Laboratory data

Na2RbP3O9 (margarosanite type) was studied experimentally, and its unit cell equals a = 7.01 Å, b = 9.542 Å, c = 6.783 Å.